Measured properties

KNbO3 (at 632.8 nm, mm2, r13, clamped) by measurement -> Pockels coefficient 21 pm/V